Researchers measured BaTiO3 (ceramic, commercial poled ceramic) and found that its piezoelectric coefficient d31 is -79 pC/N.
Researchers measured Na0.5K0.5NbO3 (ceramic, poled ceramic) and found that its piezoelectric coefficient d31 is -51 pC/N.
When ZnO (298 K) is measured, the piezoelectric coefficient d31 is -5.2 pC/N.
When PbNb2O6 is measured, the piezoelectric coefficient d31 is -11 pC/N.